Values from experiment

Ge | measured | Poisson's ratio 0.199
Cu (treated as isotropic solid) | measured | Poisson's ratio 0.324
CoO (polycrystal, cubic, polycrystal average from single-crystal data, 293 K) | measured | Poisson's ratio 0.332
AgCl0.391Br0.609 (Fm-3m, rock salt, Hill average of single-crystal constants, 298 K) | measured | Poisson's ratio 0.402